## NaAlSi2O6 (C2/c, jadeite, calculated from X-ray cell)
Measured results
density: 3.3 g/cm³

## MnPtI6(H2O)9 (293 K)
Measured results
density: 3.6 g/cm³

## Ca10B2Si8O29(H2O)12 (oyelite, measured specific gravity)
Measured results
density: 2.6 g/cm³

## Na2B4O7(H2O)5
Measured results
density: 1.9 g/cm³